Laboratory data

[experimental] NdB4: magnetic order = antiferromagnetic
[experimental] MnWO4 (P2/c, wolframite): magnetic order = antiferromagnetic